As measured, LiGaO2 (orthorhombic, point group mm2, clamped (constant strain), along a) is found to have a static permittivity of 7. As measured, ((Mg0.6Zn0.4)0.95Co0.05)1.02TiO3.02 (ceramic, approximate value, at microwave frequencies) is found to have a static permittivity of 20. Ta2O5 (film, sputtered, annealed at 850 C) was studied experimentally, and its static permittivity equals 45. BaTiO3 (ceramic, 1 kHz, small field, 10 um grains, 95 vol% BaTiO3, 298 K) was studied experimentally, and its static permittivity equals 1700. As measured, BaTiO3 (free, constant stress, along c) is found to have a static permittivity of 168. As measured, BaMgF4 (neither constant stress nor constant strain, along b) is found to have a static permittivity of 8.2. GaAs (depletion layer of Schottky junction) was studied experimentally, and its static permittivity equals 13. Ca0.7La0.3Ti0.7Ga0.3O3 (ceramic, microwave frequency) was studied experimentally, and its static permittivity equals 52.